Reported measurements

- Bi (4d5/2, for Bi): core-level binding energy (measured) 440.5 eV
- NaI (2s, for Na): core-level binding energy (measured) 64.7 eV
- K4Fe(CN)6 (Fe 2p3/2, for Fe): core-level binding energy (measured) 708.7 eV
- S (S 2p, for S): core-level binding energy (measured) 163.7 eV
- Ta (5p1/2, for Ta): core-level binding energy (measured) 42.1 eV
- Th (5d5/2, for Th): core-level binding energy (measured) 88 eV
- As2O3 (3p3/2, for As): core-level binding energy (measured) 143 eV
- CuSe (2p3/2, for Cu): core-level binding energy (measured) 932.2 eV
- Lu (4d3/2, for Lu): core-level binding energy (measured) 206.2 eV
- SrO (3d5/2, C 1s set at 284.9 eV, for Sr): core-level binding energy (measured) 134.6 eV
- Nd (3p3/2, for Nd): core-level binding energy (measured) 1298 eV
- CeRu2H4 (3d5/2, relative to Fermi level, for Ru): core-level binding energy (measured) 280.1 eV
- W (4d5/2, for W): core-level binding energy (measured) 243 eV
- Co30Cr20Ni20Mo20Ti10 (film, 3d5/2, C 1s set to 284.6 eV, for Mo): core-level binding energy (measured) 227.59 eV
- La2(SO4)3 (3d3/2 main line, relative to vacuum, for La): core-level binding energy (measured) 860.4 eV
- Dy2O3 (4f, ionization energy from vacuum level, main peak, for Dy): core-level binding energy (measured) 16.8 eV
- Nd (3d3/2, for Nd): core-level binding energy (measured) 1003.3 eV
- Na2MoO4 (3s, for Mo): core-level binding energy (measured) 510 eV
- Sm (5p3/2, for Sm): core-level binding energy (measured) 21.3 eV
- ZrVCr (2p, relative to Fermi level, for V): core-level binding energy (measured) 512.1 eV
- Er (4d, for Er): core-level binding energy (measured) 167.3 eV
- La(OH)3 (film, O 1s, approximate, peak assigned to hydroxide in air-exposed ALD lanthanum oxide film, for O): core-level binding energy (measured) 531.5 eV
- CuIn0.95Ga0.05Se2 (film, chalcopyrite, 3d, C1s reference at 284.7 eV, after argon ion etching, for In): core-level binding energy (measured) 444.65 eV
- TiO2 (film, O 1s, bulk oxygen component, photon energy 600 eV, for O): core-level binding energy (measured) 530.8 eV